Measured properties

As measured, Ga2O3 (amorphous, film, electron-beam evaporated film) is found to have an optical gap of 4.4 eV.
ZnO (film, direct, Tauc plot) was studied experimentally, and its optical gap equals 3.26 eV.
Ga2O3 (film, 1.4e+19 carriers per cm³, Sn-doped, n-type) was studied experimentally, and its optical gap equals 4.9 eV.
As measured, AlSb (edge taken at absorption coefficient 10 cm-1, optical absorption edge, 300 K) is found to have an optical gap of 1.6 eV.
As measured, BiSeI (optical absorption) is found to have an optical gap of 1.28 eV.
As measured, C (Fd-3m, film, diamond) is found to have an optical gap of 5.0 eV.
GaAs (direct, optical absorption edge, 4 K) was studied experimentally, and its optical gap equals 1.52 eV.
ZnO (film, hexagonal, undoped, microrod film by spray pyrolysis, optical transmittance) was studied experimentally, and its optical gap equals 3.24 eV.
As measured, ZnSe (film, direct, sputtered film 271 nm thick, Tauc plot, 298 K) is found to have an optical gap of 2.6 eV.
As measured, ZnO (film, 2.6e+17 carriers per cm³, direct, Al-doped n-type, optical transmission) is found to have an optical gap of 3.31 eV.
TiO2 (I41/amd, anatase, bulk) was studied experimentally, and its optical gap equals 3.2 eV.
As measured, PtSb2 (indirect, approximate, 300 K) is found to have an optical gap of 0.1 eV.
CdS (film, electrodeposited, annealed) was studied experimentally, and its optical gap equals 2.52 eV.
As measured, WS2 (monolayer, A-exciton energy) is found to have an optical gap of 2.0 eV.
As measured, Si (amorphous, film, E04, energy where absorption is 10^4 cm-1; CVD film deposited near 600 C, optical absorption) is found to have an optical gap of 1.7 eV.
As measured, CdTe (film, electrodeposited at 1370 mV, CdCl2 treated, UV-Vis absorption, 298 K) is found to have an optical gap of 1.48 eV.
BaBi2O6 (PbSb2O6 type, diffuse reflectance) was studied experimentally, and its optical gap equals 2.6 eV.
OsAsS (approximate, diffuse reflectance, 298 K) was studied experimentally, and its optical gap equals 1.3 eV.
As measured, Si (amorphous, film, hydrogenated a-Si:H, glow-discharge deposited at 200 C) is found to have an optical gap of 1.62 eV.
As measured, GaAs (amorphous, film, As-rich, As/Ga = 1.05, deposited at 250 C, optical absorption) is found to have an optical gap of 1.29 eV.
As measured, Zn0.833Cd0.167O (film, ZnO structure, direct-gap extrapolation, transmittance) is found to have an optical gap of 3.17 eV.
Zn0.99Cu0.01O (powder, micron-sized, Cu-doped, annealed at 1200 C) was studied experimentally, and its optical gap equals 2.98 eV.
As measured, SiC (R3m, 15R, excitonic gap) is found to have an optical gap of 2.99 eV.
As measured, TiO2 (film, deposited at 350 °C, optical transmission and reflection) is found to have an optical gap of 3.46 eV.